Researchers measured KNO2 (orthorhombic, 298.15 K) and found that its formation enthalpy is -369.82 kJ/mol.
Researchers measured YCl3 and found that its formation enthalpy is -996 kJ/mol.
When YCl3 (298 K) is measured, the formation enthalpy is -1000 kJ/mol.
When Co3O4 (298 K) is measured, the formation enthalpy is -880.7 kJ/mol.
When SiC (cubic, beta, 298.15 K) is measured, the formation enthalpy is -65.3 kJ/mol.
When NbF5 (298 K) is measured, the formation enthalpy is -1814.7 kJ/mol.
When Fe3Al2Si3O12 (almandine, 298.15 K) is measured, the formation enthalpy is -5265.5 kJ/mol.
Researchers measured Na2B4O7 (298.15 K) and found that its formation enthalpy is -3276.7 kJ/mol.